Values from experiment

- In2O3 (cubic Tl2O3 type): density (lab-measured) 7.1 g/cm³
- LiZnAs (F-43m, zincblende): density (lab-measured) 4.6 g/cm³
- P (Hittorf's (violet)): density (lab-measured) 2.4 g/cm³
- Tb2Pb3Sn3S12 (orthorhombic, calculated from X-ray cell): density (lab-measured) 6.1 g/cm³
- FeO (Fm-3m, halite structure, calculated from X-ray cell): density (lab-measured) 6 g/cm³
- FeAsS (arsenopyrite, given as specific gravity): density (lab-measured) 6.1 g/cm³
- Na2Al2Si3O10(H2O)2 (natrolite, specific gravity of mineral): density (lab-measured) 2.2 g/cm³
- Rb6C60 (powder, bcc): density (lab-measured) 2.7 g/cm³